Task: give the experimental result for Ca5H2(AsO4)4(H2O)5 (at 589 nm, vladimirite).
Answer: refractive index 1.7

Task: give the experimental result for Na2Mg5(PO4)4(H2O)7 (at 589 nm, middle principal value).
Answer: refractive index 1.5

Q: What refractive index has been measured for Al (at 632.8 nm)?
A: 1.2.

Task: give the experimental result for Y3Al5O12 (Ia-3d, ceramic, garnet, 1.1 at% Nd, 99.98% dense).
Answer: refractive index 1.8

Q: What refractive index has been measured for Al(NO3)3(H2O)9 (at 589 nm, 298 K)?
A: 1.5.

Q: What refractive index has been measured for Ba2NaNb5O15 (at 457.9 nm, middle principal value, 293 K)?
A: 2.4.

Q: What refractive index has been measured for P4O10 (298 K)?
A: 1.5.

Task: give the experimental result for BaFe3(AsO4)2(OH)5 (at 589 nm, dussertite, in the basal plane).
Answer: refractive index 1.9